Measured properties

[experimental] Mo (standard enthalpy of sublimation at 298 K, 298.15 K): cohesive energy = 157 kcal/mol
[experimental] Th (Fm-3m, α, A1, heat of sublimation at 298 K, 298 K): cohesive energy = 138 kcal/mol
[experimental] Ni (corrected to 0 K, 0 K): cohesive energy = 101 kcal/mol
[experimental] GaP (F-43m, sphalerite, heat of atomization from formation and evaporation heats): cohesive energy = 169 kcal/mol
[experimental] Ag (heat of atomization at 298 K, 298 K): cohesive energy = 68 kcal/mol
[experimental] Si (enthalpy of sublimation at 298 K, 298 K): cohesive energy = 108 kcal/mol
[experimental] Li (enthalpy of atomization from standard state, 298 K): cohesive energy = 37 kcal/mol
[experimental] P (heat of sublimation): cohesive energy = 80 kcal/mol
[experimental] B (sublimation enthalpy to monatomic gas at 298 K, 298 K): cohesive energy = 135 kcal/mol
[experimental] NiS: cohesive energy = 189 kcal/mol
[experimental] CdSe (atomization energy per formula unit): cohesive energy = 109 kcal/mol
[experimental] Te (enthalpy of atomisation at 298 K, 298.15 K): cohesive energy = 51 kcal/mol
[experimental] Na (heat of atomization at 300 K, 300 K): cohesive energy = 26 kcal/mol
[experimental] Bi (heat of atomization from standard state, 298 K): cohesive energy = 50 kcal/mol
[experimental] Hg (solid, at 298.15 K or the melting point, whichever is lower): cohesive energy = 16 kcal/mol
[experimental] Ca (heat of atomization at 300 K, 300 K): cohesive energy = 42 kcal/mol
[experimental] Hg (solid, at 298.15 K or melting point, whichever is lower): cohesive energy = 16 kcal/mol
[experimental] Cu (enthalpy of atomisation at 298 K, 298 K): cohesive energy = 81 kcal/mol
[experimental] Mg (heat of atomization at 300 K, 300 K): cohesive energy = 36 kcal/mol
[experimental] W (sublimation enthalpy to monatomic gas at 298 K, 298 K): cohesive energy = 200 kcal/mol
[experimental] Ta (Im-3m, bcc, heat of sublimation): cohesive energy = 186 kcal/mol
[experimental] Pd: cohesive energy = 90 kcal/mol
[experimental] V (latent heat of sublimation): cohesive energy = 121 kcal/mol
[experimental] Re (enthalpy of atomization at 298 K, 298 K): cohesive energy = 185 kcal/mol